Laboratory data

| composition | refractive index, measured |
|---|---|
| LiNbO3 (at 633 nm, in the basal plane) | 2.289 |
| HgO (at 671 nm, montroydite, middle principal value) | 2.5 |
| SrSO4 (at 589 nm, celestine, least principal value) | 1.62 |
| K2Pb2Si2O7 (at 589 nm, middle principal value) | 1.93 |
| ZnSe (polycrystal, at 620 nm, CVD) | 2.5994 |
| PbS (at 3000 nm, average of several specimens) | 4.1 |
| Na2Cu(SO4)2(H2O)2 (at 589 nm, kroehnkite, middle principal value) | 1.578 |
| NaNO2 (at 435.8 nm, along c) | 1.69 |
| C (Fd-3m, diamond, infrared window material) | 2.38 |
| SiC (4H, in the basal plane) | 2.659 |
| (NH4)2Mg(SO4)2(H2O)6 (at 589 nm, boussingaultite, greatest principal value) | 1.4786 |
| RbI (at 1000 nm, cubic) | 1.623 |
| Na3PO4(H2O)7 (at 589 nm, middle principal value) | 1.47 |
| ZrO2 (P21/c, at 589 nm, baddeleyite, middle principal value) | 2.236 |
| Na2SiO3 (at 589 nm, least principal value, 298 K) | 1.513 |
| SrCl2 (Fm-3m) | 1.6 |